Zn0.43Cd0.57S (hexagonal) | experimental | unit cell a = 4 Å, c = 6.52 Å
Cu8GeSe6 (hexagonal, 473 K) | experimental | unit cell a = 7.28 Å, c = 11.92 Å
Nd (Im-3m, β, bcc, high-temperature phase, stable above 862 C) | experimental | unit cell a = 4.13 Å
ZrSnTe (tetragonal) | experimental | unit cell a = 4.05 Å, c = 8.71 Å
Al5Ni2Zr (tetragonal) | experimental | unit cell a = 4.01 Å
Rb2PuF7 (K2NbF7 type) | experimental | unit cell a = 6.27 Å, b = 13.42 Å, c = 8.84 Å
USb (Fm-3m, NaCl type) | experimental | unit cell a = 6.21 Å
ErMn4Al8 (I4/mmm, CeMn4Al8 type) | experimental | unit cell a = 8.89 Å, c = 5.12 Å
CdGa2Se4 (I-4, thiogallate type (defect chalcopyrite)) | experimental | unit cell c = 10.76 Å
VCl2 (powder, rhombohedral, hexagonal axes) | experimental | unit cell a = 3.6 Å, c = 17.5 Å
Ce (α, 77 K) | experimental | unit cell a = 4.85 Å
CsAgFeF6 (CsAgFeF6 type) | experimental | unit cell a = 7.34 Å, b = 7.56 Å, c = 10.55 Å